Reported measurements

- Tl2Ba2Ca3Cu4O12 (tetragonal, unspecified oxygen excess): superconducting temperature (measured) 114 K
- YBa2Cu3O7 (film, epitaxial on NdGaO3, Y:Ba:Cu 1:2.0:1.8 in precursor solution): superconducting temperature (measured) 89.7 K
- Nb3Si (Pm-3n, A15): superconducting temperature (measured) 9.2 K
- GdMo6Se8 (hR15 (Mo6PbS8 type)): superconducting temperature (measured) 5.6 K
- YBa2Cu3O7 (Pmmm, polycrystal, resistive onset, oxygen content 7-δ): superconducting temperature (measured) 92.13 K
- Bi2Sr2CaCu2O8 (Fmmm, polycrystal, 2212, onset): superconducting temperature (measured) 75 K
- La1.85Sr0.15Cu0.965Ni0.035O4 (powder): superconducting temperature (measured) 23.8 K
- Ti0.97Rh0.03: superconducting temperature (measured) 1.34 K
- CeCu2Si2 (polycrystal): superconducting temperature (measured) 0.72 K
- ZrV2 (Laves phase): superconducting temperature (measured) 8.5 K
- TaH0.04 (body-centred cubic): superconducting temperature (measured) 3.62 K
- CoU6: superconducting temperature (measured) 2.29 K